By experiment, one obtains for Pu (α, 373 K) a resistivity of 141.6 μΩ cm.

By experiment, one obtains for Ir (273 K) a resistivity of 4.85 μΩ cm.